Reported measurements

Experiment gives Ge (at 28990 nm) an extinction coefficient of 0.00692.

Experiments find that TiN0.8C0.2 (at 400 nm) has an extinction coefficient of 1.35.

Experiments find that Ag (film, at 550 nm) has an extinction coefficient of 3.3.

Experiment gives Mo (at 561 nm, bulk sample) an extinction coefficient of 3.

Experiment gives Al0.5Ga0.5As (at 676.6 nm) an extinction coefficient of 0.001.

Experiment gives SiO2 (at 5000 nm, quartz, along c) an extinction coefficient of 0.00091.

Experiment gives TiO2 (film, at 400 nm) an extinction coefficient of 0.05.

Experiments find that Ge2Sb2Te5 (amorphous, film, at 650 nm) has an extinction coefficient of 2.1.

Experiments find that Mn (at 187.8 nm) has an extinction coefficient of 1.47.

Experiments find that CoS2 (Pa-3, at 496 nm, pyrite type) has an extinction coefficient of 1.8.

Experiments find that NbSi2 (P6222, at 12398 nm, C40, in the basal plane) has an extinction coefficient of 18.291.

Experiment gives In (at 1000 nm) an extinction coefficient of 7.69.

Experiment gives InP (at 317.9 nm, 300 K) an extinction coefficient of 1.7756.

Experiments find that Pd (film, at 1500 nm, indicative, varies with preparation) has an extinction coefficient of 8.12.

Experiment gives Zn (at 385 nm, along c) an extinction coefficient of 2.5088.

Experiments find that Fe2Al5 (at 505 nm) has an extinction coefficient of 2.57.

Experiment gives Co (polycrystal, at 10000 nm) an extinction coefficient of 29.5.

Experiment gives Sb2Se3 (at 633 nm, crystalline state) an extinction coefficient of 1.403.

Experiment gives MgF2 (at 58.4 nm) an extinction coefficient of 0.33.

Experiment gives Cu (at 633 nm) an extinction coefficient of 3.46.

Experiment gives Li (at 633 nm) an extinction coefficient of 2.94.

Experiments find that GaAs (at 590.4 nm, pseudo-optical function, no overlayer correction) has an extinction coefficient of 0.24.

Experiment gives Ni2Si (film, at 619.9 nm, polycrystalline film) an extinction coefficient of 2.452.

Experiments find that Si (at 826.6 nm) has an extinction coefficient of 0.005.

Experiment gives InAs (at 1680 nm, cubic) an extinction coefficient of 0.2.

Experiments find that GaAs (at 500 nm) has an extinction coefficient of 0.426.

Experiment gives MoSi2 (I4/mmm, at 619.9 nm, C11b, along c) an extinction coefficient of 2.647.

Experiment gives Pd (at 4762 nm) an extinction coefficient of 15.3.

Experiment gives Si (amorphous, at 1060 nm, 298 K) an extinction coefficient of 0.05.

Experiment gives In0.53Al0.11Ga0.36As (film, at 546.1 nm) an extinction coefficient of 0.494.

Experiments find that Si (at 405 nm, 300 K) has an extinction coefficient of 0.29.

Experiments find that Cu (at 2480 nm) has an extinction coefficient of 17.63.